Experimental results

Experiment gives Cd4SiSe6 (β, incongruent) a melting point of 1143 °C. Experiments find that Sb (rhomboedrisch) has a melting point of 630 °C.